Reported measurements

[measured] Cs: Young's modulus = 1.7 GPa
[measured] GaAs (computed from single-crystal stiffnesses, along [100]): Young's modulus = 85.3 GPa